Laboratory data

By experiment, one obtains for Pd0.448Au0.283Ag0.271 (ternary interdiffusion coefficient, direct term, Ag as dependent component, for Au, 1198 K) a diffusion coefficient of 4e-11 cm²/s. By experiment, one obtains for Cu (partial diffusion coefficient, for Ti, 1123 K) a diffusion coefficient of 1.1e-09 cm²/s. By experiment, one obtains for Si (8.8e+19 carriers per cm³, n-type doped, for Sn, 1488 K) a diffusion coefficient of 2.5e-13 cm²/s. Measurements on Fe (Fm-3m, γ, dilute solid solution, for N, 1223 K) yield a diffusion coefficient of 6.5e-08 cm²/s. Measurements on LiNbO3 (for Ti, 1273 K) yield a diffusion coefficient of 4.4e-13 cm²/s. Measurements on Fe (with 2.2 at% C, for C, 1463 K) yield a diffusion coefficient of 1.88e-06 cm²/s. By experiment, one obtains for Ti0.71V0.29 (polycrystal, β, about 400 wt ppm H, elastic stress reversal ±440 MPa, for H, 360 K) a diffusion coefficient of 9e-07 cm²/s. By experiment, one obtains for Al2O3 (polycrystal, 0.05 cation% Mn, oxygen fugacity about 1e5 Pa, for Al, 1623 K) a diffusion coefficient of 1.4e-13 cm²/s.